Values from experiment

| formula | Debye temperature [K], measured |
|---|---|
| FeCo(CN)6 (diffraction) | 245 |
| Cd (approximate value) | 175 |
| Na (block sample, may be mixed bcc and hcp phases after cooling, calorimetric, 0.4 to 1 K) | 156 |
| Nd (Debye fit near T = 0.3 theta, calorimetric) | 150 |
| TaB2 (calorimetric) | 452 |
| Sn (from specific heat between 1/3 and 2/3 of theta, calorimetric) | 160 |
| Pt (calorimetric) | 230 |
| Ga (rhombic, from heat capacity near T = half theta, calorimetric) | 240 |
| Pu (I4/mmm, powder, δ', diffraction) | 77 |
| Bi2Se3 | 180 |
| Co (high-temperature value, from lattice heat capacity) | 385 |
| Li (isotope 7Li, from data near half the Debye temperature, calorimetric) | 337 |
| Al2O3 (R-3c, sapphire, 298 K) | 990 |
| Hg (I4/mmm, β, Aa) | 93 |
| Au (low-temperature limit, calorimetric) | 165 |
| K (high-temperature harmonic value, from entropy corrected to fixed volume, calorimetric) | 102 |
| ZnAs2 (monoclinic) | 234 |
| AuIn2 (Au fcc / In sc) | 187 |
| Li (calorimetric) | 369 |
| EuO (Fm-3m) | 353 |
| Mg | 333 |
| Si (Debye fit where cv is half the Dulong-Petit value, calorimetric) | 625 |
| Ti0.5Nb0.5 (read from smoothed curve through measured alloy data, calorimetric) | 236 |
| GaN | 655 |
| W (low-temperature limit, calorimetric) | 383 |
| Bi (from heat capacity at moderate temperatures, calorimetric) | 111 |
| Dy | 182 |
| Yb (low-temperature limit, calorimetric) | 120 |
| NaCl (elastic) | 320 |
| Ga (orthorhombic (α), 0 K) | 317 |
| VO2 | 750 |
| Li (from room-temperature elastic constants, elastic, 298 K) | 312 |